formula & method & melting point [K] \\
\hline
Xe (solid, triple point) & experiment & 161.3 \\
Pt0.826Rh0.174 & experiment & 2114 \\
Cd(NO3)2(H2O)4 (congruent) & experiment & 333 \\
Zr (beta) & experiment & 2130 \\
Pr & experiment & 1210 \\
TaC (approximate value) & experiment & 4000 \\
GeO2 (listed as liquidus temperature) & experiment & 1388 \\
Pd0.603Ag0.397 (solidus) & experiment & 1603 \\
CsClO3 & experiment & 661 \\
HgCl2 & experiment & 549 \\
Te & experiment & 723.1 \\
Ce2O3 & experiment & 2483 \\